Reported measurements

## ZnSe (F-43m, zincblende, 298 K)
Experimental results
electron mobility: 0.02 m²/(V s)

## InAs0.38Sb0.62 (polycrystal, n-type, 773 K)
Experimental results
electron mobility: 0.5 m²/(V s)

## PtSb2 (Pa-3, pyrite, approximate value, 300 K)
Experimental results
electron mobility: 0.025 m²/(V s)

## InAs (F-43m, 1e+19 carriers per cm³, zincblende, 77 K)
Experimental results
electron mobility: 2 m²/(V s)

## (Cd0.7Zn0.26Mn0.04)3As2 (3e+18 carriers per cm³, Hall, 4.2 K)
Experimental results
electron mobility: 1.4 m²/(V s)

## InAs (4.8e+16 carriers per cm³, n-type, ohmic (low field), 4.2 K)
Experimental results
electron mobility: 3.6 m²/(V s)

## Bi0.95Sb0.05 (1.4e+17 carriers per cm³, undoped, single-ellipsoid tensor component mu11, along a, 80 K)
Experimental results
electron mobility: 70.5 m²/(V s)

## InSb (300 K)
Experimental results
electron mobility: 10 m²/(V s)